{"formula": "BaBiO3 (monoclinic)", "source": "experimental", "unit cell": "a = 6.191 Å, b = 6.145 Å, c = 8.678 Å"}
{"formula": "PrO1.833", "source": "experimental", "unit cell": "a = 5.468 Å"}